Laboratory data

Experiments find that (ZrO2)0.92(Y2O3)0.08 (ceramic, total grain plus grain-boundary, conventionally sintered 1450 C without dwell, for O) has an activation energy of ionic conduction of 0.88 eV.